Experimental results

Experiment gives Na2WO4 (Fd-3m, for W-O) a bond length of 1.783 Å.
Experiment gives Cu(N3)2 (Pnma, mean within second azide group, N(2) centre, for N-N) a bond length of 1.16 Å.
Experiments find that NaZn2(OH)(MoO4)2(H2O) (C2/m, average in MoO4 tetrahedron, for Mo-O) has a bond length of 1.773 Å.
Experiment gives KAg5S3 (P-62c, linearly coordinated Ag, for Ag-S) a bond length of 2.4 Å.
Experiments find that ZnPb10F2(CrO4)6(SiO4)2 (hemihedrite, mean over each of three distinct CrO4 tetrahedra, for Cr-O) has a bond length of 1.66 Å.
Experiments find that Ge (Fd-3m, diamond, for Ge-Ge) has a bond length of 2.445 Å.
Experiment gives YOF (R-3m, powder, rhombohedral, shortest Y-F, for Y-F) a bond length of 2.41 Å.
Experiment gives Ba2BiDyO6 (Fm-3m, ordered perovskite, for Ba-O) a bond length of 3.035 Å.
Experiments find that NaNiF3 (Cmcm, post-perovskite (CaIrO3 type), average over octahedron, for Ni-F) has a bond length of 2.005 Å.
Experiments find that Fe2P2S6 (C2/m, for Fe-S) has a bond length of 2.54 Å.
Experiments find that ZrH2 (tetragonal distorted fluorite, for Zr-H) has a bond length of 2.09 Å.
Experiment gives Nb6I11 (average M-M distance within the M6 cluster, for Nb-Nb) a bond length of 2.85 Å.